formula & method & temperature slope of the gap [meV/K] \\
\hline
V2O5 (optical edge, E perpendicular to c, in the basal plane) & experiment & -0.61 \\
In2S3 (β) & experiment & -0.7 \\
AlSb & experiment & -0.4 \\
InSb (F-43m, zincblende, direct gap, 300 K) & experiment & -0.28 \\